As measured, AuZn3 (Pm-3n, cubic Pm3n) is found to have a unit cell of a = 7.887 Å.
As measured, HoNi4B (P6/mmm, 298 K) is found to have a unit cell of a = 4.967 Å.
As measured, Mg5(SiO4)2F2 (chondrodite, monoclinic) is found to have a unit cell of a = 7.89 Å, b = 4.743 Å, c = 10.29 Å.
As measured, CsBr (Pm-3m, CsCl type, 288 K) is found to have a unit cell of a = 4.287 Å.